Experimental results

Al2O3 (ceramic, typical value, package substrate ceramic) | experimental | linear thermal expansion coefficient 7.2 10⁻⁶/K
Nb2N | experimental | linear thermal expansion coefficient 3.3 10⁻⁶/K
Pt0.8Ir0.2 (1273 K) | experimental | linear thermal expansion coefficient 11.1 10⁻⁶/K
Cu (200 K) | experimental | linear thermal expansion coefficient 15 10⁻⁶/K
CaO (293 to 1273 K) | experimental | linear thermal expansion coefficient 15.2 10⁻⁶/K
Ho (in the basal plane, 100 K) | experimental | linear thermal expansion coefficient 32 10⁻⁶/K
NaIO4 (I41/a, powder, scheelite, in the basal plane, 393 K) | experimental | linear thermal expansion coefficient 45.07 10⁻⁶/K
NaAlSi2O6 (jadeite, along a, 297 to 1073 K) | experimental | linear thermal expansion coefficient 8.5 10⁻⁶/K
Be2C (Fm-3m, antifluorite, 311 to 1255 K) | experimental | linear thermal expansion coefficient 10.8 10⁻⁶/K
V2AsC (along a) | experimental | linear thermal expansion coefficient 7.2 10⁻⁶/K
H2O (P63/mmc, ice Ih, 253 K) | experimental | linear thermal expansion coefficient 53 10⁻⁶/K
Be (I-70A commercial grade) | experimental | linear thermal expansion coefficient 11.3 10⁻⁶/K